Experimental results

Experiment gives Bi2O3 (monoclinic) a unit cell of a = 7.5 Å, b = 8.17 Å, c = 5.85 Å.

Experiment gives TiO0.86 (powder, cubic, quenched from 1000 C, vacancy-containing, 298 K) a unit cell of a = 4.185 Å.

Experiment gives MgGeF6(H2O)6 (R-3) a unit cell of a = 9.58 Å, c = 9.78 Å.

Experiments find that Ca5(PO4)3F (fluorapatite) has a unit cell of a = 9.364 Å.

Experiments find that Mg(NH3)6(BF4)2 (J1_1 (K2PtCl6 type)) has a unit cell of a = 11.36 Å.

Experiment gives Zn (293 K) a unit cell of a = 2.665 Å, c = 4.947 Å.

Experiment gives LuFeO3 a unit cell of a = 5.213 Å, b = 5.547 Å, c = 7.565 Å.

Experiments find that AgTi (P4/mmm, CuAu I type (L1_0)) has a unit cell of a = 4.104 Å, c = 4.077 Å.